Laboratory data

- Tl5Sb5As8S22 (rebulite): monoclinic angle β (measured) 104.9 °
- Ge2Os (Ge2Os type): monoclinic angle β (measured) 119.16 °
- (NH4)2In2Sn2Se8 (monoclinic): monoclinic angle β (measured) 96.59 °
- TbCl3(H2O)6 (298 K): monoclinic angle β (measured) 93.66 °
- Ca2Mn5Be4P6O24(OH)4(H2O)6 (roscherite): monoclinic angle β (measured) 95.35 °
- Gd2WO6: monoclinic angle β (measured) 110.65 °
- SrAl2Si2O8 (monoclinic Sr-feldspar): monoclinic angle β (measured) 115.46 °
- H2SO4(H2O)2: monoclinic angle β (measured) 101.6 °
- Cu2SnS3 (monoclinic): monoclinic angle β (measured) 109.39 °
- In10Sn6S21 (monoclinic): monoclinic angle β (measured) 95.44 °
- Fe4Ti3SbO13(OH) (derbylite): monoclinic angle β (measured) 104.61 °
- Ba2LaRuO6 (powder, monoclinic distorted perovskite): monoclinic angle β (measured) 90.44 °
- AgAlP2Se6 (monoclinic, cell setting with c = 702.8 pm): monoclinic angle β (measured) 107.2 °
- CuBaSiTe3 (monoclinic): monoclinic angle β (measured) 122.02 °
- Nb2O5 (H, 298 K): monoclinic angle β (measured) 119.8 °
- (Mg5Al)(Si3Al)O10(OH)8 (powder, clinochlore, monoclinic IIb-2): monoclinic angle β (measured) 97.09 °
- CaMgSi2O6 (diopside, at 1 atm): monoclinic angle β (measured) 105.86 °
- Li3CrF6 (β (β-Li3VF6 type)): monoclinic angle β (measured) 94.81 °
- NiP2 (powder, PdP2 type, mC12, C-centred setting): monoclinic angle β (measured) 126.22 °
- Cu2In2SiS6 (monoclinic): monoclinic angle β (measured) 110.22 °
- K2CuSi4O10: monoclinic angle β (measured) 110.94 °
- Li14Zn(GeO4)4 (powder, γII-Li3PO4 type): monoclinic angle β (measured) 90.23 °
- Lu2SiO5 (monoclinic C2/c): monoclinic angle β (measured) 102.42 °
- FeB2P2O7(OH)5 (monoclinic): monoclinic angle β (measured) 109.01 °
- Na2Ti6O13: monoclinic angle β (measured) 99.49 °
- HfSe3 (ZrSe3 type, variant B): monoclinic angle β (measured) 97.78 °
- PbBe2(PO4)2 (hurlbutite type): monoclinic angle β (measured) 90.12 °
- Mn(NSF3)4(AsF6)2 (P21/n setting): monoclinic angle β (measured) 94.33 °
- BaAl2Si2O8 (celsian, monoclinic): monoclinic angle β (measured) 115.2 °
- SiO2 (coesite): monoclinic angle β (measured) 120.36 °
- Cu6Sn5 (monoclinic): monoclinic angle β (measured) 98.82 °
- ScIr3B2 (ErIr3B2 type): monoclinic angle β (measured) 92.1 °